Al2Be3Si6O18 (P6/mcc, beryl) | lab-measured | unit cell a = 9.23 Å, c = 9.19 Å
NaAlO2 | lab-measured | unit cell a = 5.387 Å, b = 7.033 Å, c = 5.218 Å
Ca3Ce(PO4)3 (I-43d, powder, eulytite) | lab-measured | unit cell a = 9.921 Å
Dy2Ni15B6 (298 K) | lab-measured | unit cell a = 14.201 Å, b = 10.649 Å, c = 9.578 Å